Measured properties

Experiments find that KNbO3 (orthorhombic, clamped, along axis 2, 298 K) has a static permittivity of 780.